CoNbSn (F-43m, powder, MgAgAs type) by measurement -> unit cell a = 5.95 Å
H3V2(PO4)3 (powder, NASICON) by measurement -> unit cell a = 8.57 Å, c = 22.48 Å
YBa2Cu2.4Ni0.6O6.94 (orthorhombic 1-2-3) by measurement -> unit cell a = 3.82 Å, b = 3.88 Å, c = 11.61 Å
BaAl2Si2O8 (β-hexacelsian, hexagonal form, reported above 300 C) by measurement -> unit cell a = 5.3 Å, c = 7.8 Å
NH4MnF3 (Pm-3m, cubic perovskite) by measurement -> unit cell a = 4.24 Å
Ca(BH4)2 (P42/m, β, 433 K) by measurement -> unit cell a = 6.95 Å, c = 4.37 Å
AlSb by measurement -> unit cell a = 6.13 Å
TiNi (Pm-3m, B2, approximate value, 50 at.% Ni) by measurement -> unit cell a = 3.01 Å
GdCo2.6Ga2.4 (HoNi2.6Ga2.4 type) by measurement -> unit cell a = 8.85 Å, c = 4.07 Å
CuFeO2 (R-3m, delafossite) by measurement -> unit cell a = 3.02 Å, c = 17.1 Å
MnWO4 (powder, NiWO4 type) by measurement -> unit cell a = 4.83 Å
CdGa2Te4 (I-4, thiogallate type) by measurement -> unit cell a = 6.12 Å